- Cu2ZnSiS4 (Pmn21, wurtz-stannite, E perpendicular to c, extrapolated to 0 K, piezoreflectance, 0 K): smallest direct gap (lab-measured) 3.39 eV